Reported measurements

By experiment, one obtains for InSb (pulled from zone-refined material, est. impurities 2e14 cm-3, 77 K) an electron mobility of 500000 cm²/(V s).
Measurements on C (diamond, natural diamond, highest value observed, 92 K) yield an electron mobility of 19000 cm²/(V s).
By experiment, one obtains for Si (amorphous, film, undoped, glow-discharge film, drift, 298 K) an electron mobility of 0.13 cm²/(V s).
Measurements on Hg0.831Cd0.169Te (n-type, 77 K) yield an electron mobility of 270000 cm²/(V s).
Measurements on InP (film, 2.2e+18 carriers per cm³, n-type, epitaxial film, Hall, 298 K) yield an electron mobility of 1590 cm²/(V s).
Measurements on InP (film, MOVPE layer grown on ZnSe-coated Si, 300 K) yield an electron mobility of 3100 cm²/(V s).
By experiment, one obtains for Ce0.050Co4Sb12 (6e+19 carriers per cm³, filled skutterudite, n-type, Hall, 298 K) an electron mobility of 55 cm²/(V s).
By experiment, one obtains for InSb (F-43m, zincblende, high purity, 300 K) an electron mobility of 100000 cm²/(V s).
Measurements on GaP (purest material, drift, 300 K) yield an electron mobility of 160 cm²/(V s).
Measurements on PbSe (fcc, 300 K) yield an electron mobility of 1020 cm²/(V s).
Measurements on GaAs (film, 6.9e+13 carriers per cm³, n-type epitaxial film, MOVPE on GaAs, Hall, 300 K) yield an electron mobility of 7700 cm²/(V s).
Measurements on CoSb3 (2.2e+17 carriers per cm³, skutterudite, undoped, n-type, Hall, 298 K) yield an electron mobility of 290 cm²/(V s).
By experiment, one obtains for InN (P63mc, film, 3.4e+18 carriers per cm³, wurtzite, n-type, 2300 nm c-plane film, includes surface accumulation layer, Hall) an electron mobility of 1450 cm²/(V s).
Measurements on SnO2 (film, epitaxial film 100 nm thick, limited by crystal defects) yield an electron mobility of 37 cm²/(V s).
Measurements on ZnS (F-43m, sphalerite) yield an electron mobility of 110 cm²/(V s).
Measurements on GaN (film, 8e+17 carriers per cm³, n-type, approximate, OMVPE on sapphire, Hall, 298 K) yield an electron mobility of 300 cm²/(V s).
Measurements on CdS (film, n-type, In-doped, 0.5 mole % In in target, granular film, Hall, 298 K) yield an electron mobility of 230 cm²/(V s).
By experiment, one obtains for Ba7.98Ga15.92Ge0.03Sn30.08 (I-43m, 2.4e+19 carriers per cm³, type-VIII clathrate, n-type, Sn flux, Hall, 300 K) an electron mobility of 74.3 cm²/(V s).
By experiment, one obtains for Nd0.1Co4Sb12 (9e+19 carriers per cm³, skutterudite, nominal composition, measured void occupancy 3.2%) an electron mobility of 16.1 cm²/(V s).
Measurements on Ga2O3 (β, n-type, floating zone, along [100]) yield an electron mobility of 83 cm²/(V s).
By experiment, one obtains for CdSe (impurity concentration 1e18 cm-3, 300 K) an electron mobility of 500 cm²/(V s).
By experiment, one obtains for GaAs (film, 3.5e+15 carriers per cm³, 2.6 um thick layer, Hall, 70 K) an electron mobility of 20730 cm²/(V s).
By experiment, one obtains for ScN (film, 3.1e+20 carriers per cm³, n-type, polycrystalline layer, Hall) an electron mobility of 47 cm²/(V s).
By experiment, one obtains for Ge (relatively pure, lattice scattering limited, 300 K) an electron mobility of 3900 cm²/(V s).
By experiment, one obtains for Si (298 K) an electron mobility of 1600 cm²/(V s).
Measurements on Ga2O3 (C2/m, film, 1.2e+18 carriers per cm³, β, Si-doped, LPCVD homoepitaxial on (010)) yield an electron mobility of 73 cm²/(V s).
By experiment, one obtains for Ga2O3 (film, Si-doped, grown by halide vapour phase epitaxy, 77 K) an electron mobility of 5000 cm²/(V s).
By experiment, one obtains for GaP (300 K) an electron mobility of 189 cm²/(V s).
By experiment, one obtains for Al0.192Ga0.282In0.526As (film, undoped n-type, lattice-matched to InP, 298 K) an electron mobility of 5100 cm²/(V s).
Measurements on GaN (film, 4e+16 carriers per cm³, n-type, 74 um HVPE film on ZnO-treated sapphire, Hall, 120 K) yield an electron mobility of 2248 cm²/(V s).
Measurements on Si (intrinsic, purest form, drift, 300 K) yield an electron mobility of 1500 cm²/(V s).
Measurements on InP (F-43m, zincblende, carrier density below 1e15 cm-3, 300 K) yield an electron mobility of 5000 cm²/(V s).